Measured properties

compound	cohesive energy (experimental) [eV per atom]
Li (heat of sublimation at 298 K, 298 K)	1.68
GaSb	2.96
Si (heat of atomization)	4.72
NbC (Fm-3m, NaCl type)	8.31